Values from experiment

## SO2(NH2)2 (orthorhombic)
Measured results
melting point: 92 °C

## PbAl2O4 (incongruent)
Measured results
melting point: 980 °C

## VB
Measured results
melting point: 2570 °C

## Cu8Al2S7
Measured results
melting point: 1110 °C

## CaFCl (incongruent)
Measured results
melting point: 736 °C

## N2F4 (solid)
Measured results
melting point: -164 °C

## TlBiTe2
Measured results
melting point: 535 °C

## ZrO2 (contains under 2% HfO2)
Measured results
melting point: 2720 °C

## LuCl3
Measured results
melting point: 890 °C

## WO2
Measured results
melting point: 1500 °C

## TlBr0.4Cl0.6 (minimum of solid-solution melting curve)
Measured results
melting point: 423 °C

## Li3InF6
Measured results
melting point: 867 °C

## ZnGeP2 (approximate, congruent)
Measured results
melting point: 1020 °C

## NaBO2(H2O)2 (triclinic)
Measured results
melting point: 95 °C

## AlSb (zincblende)
Measured results
melting point: 1080 °C

## TlH2PO4 (monoclinic)
Measured results
melting point: 165 °C

## AuSb2 (incongruent)
Measured results
melting point: 460 °C

## NaCN
Measured results
melting point: 564 °C

## Na2SO4(H2O)10 (incongruent)
Measured results
melting point: 33 °C

## Ir
Measured results
melting point: 2450 °C

## LiNbO3 (congruent melting composition, Li:Nb about 48.5:51.5)
Measured results
melting point: 1250 °C

## KVCl3 (hexagonal, CsNiCl3 type)
Measured results
melting point: 946 °C

## Cu (approximate)
Measured results
melting point: 1090 °C

## H2SO4(H2O)4
Measured results
melting point: -28 °C

## ICl3
Measured results
melting point: 101 °C

## Ce(BrO3)3(H2O)9
Measured results
melting point: 49 °C

## Pt0.826Rh0.174 (10% Rh, taken as weight percent)
Measured results
melting point: 1850 °C

## NaCN (98 wt% purity)
Measured results
melting point: 562 °C

## YS2
Measured results
melting point: 1660 °C

## SeCl4 (triple point)
Measured results
melting point: 305 °C

## FeO (Fm-3m, wüstite, actual composition about Fe0.95O)
Measured results
melting point: 1370 °C

## Tl
Measured results
melting point: 302 °C